Experimental results

Task: give the experimental result for HgS (F-43m, zinc blende, for Hg-S).
Answer: bond length 2.5 Å

Task: give the experimental result for Ba5Ta4O15 (P-3m1, shortest of several Ba-O distances, for Ba-O).
Answer: bond length 2.6 Å

Q: What bond length has been measured for AuAl (P21/m, distorted MnP (B31) type, for Au-Al)?
A: 2.5 Å.

Task: give the experimental result for Pr2W2O9 (P21/c, shortest bond at W(1) site, for W-O).
Answer: bond length 1.7 Å

Task: give the experimental result for NbCl4 (shortest (terminal) of three M-X distances in the MX6 octahedron, for Nb-Cl).
Answer: bond length 2.3 Å

Task: give the experimental result for CoI2 (P-3m1, CdI2 type, for Co-I).
Answer: bond length 2.8 Å

Task: give the experimental result for Bi2S3 (bismuthinite, shortest of several Bi-S distances, for Bi-S).
Answer: bond length 2.5 Å

Q: What bond length has been measured for CoAs3 (shorter side of rectangular As4 group, for As-As)?
A: 2.5 Å.

Q: What bond length has been measured for AmBi (Fm-3m, NaCl type (B1), for Am-Bi)?
A: 3.2 Å.

Q: What bond length has been measured for Cs2CuCl4 (Pnma, shortest in distorted tetrahedron, for Cu-Cl)?
A: 2.2 Å.

Q: What bond length has been measured for LiF (for Li-F, 573 K)?
A: 2 Å.

Task: give the experimental result for Cu7S4 (anilite, Cu(3) site, two bonds, for Cu-S).
Answer: bond length 2.3 Å